Measured properties

| formula | elastic constant C44 [GPa], measured |
|---|---|
| InSb (cubic, 298 K) | 30.2 |
| Ar (Fm-3m, fcc, adiabatic, low temperature) | 2 |
| Fe0.94Si0.06 (cubic, 298 K) | 123 |
| BaF2 (cubic, 195 K) | 26.44 |
| Ti0.7263Nb0.2041Ta0.0349Zr0.0346 (Im-3m, β (bcc), composition converted from wt%) | 33 |
| PbMg0.2367Nb0.4733Ti0.29O3 (constant field, poled crystal) | 63 |
| LiCl (cubic, 298 K) | 25 |
| Pb (298 K) | 15 |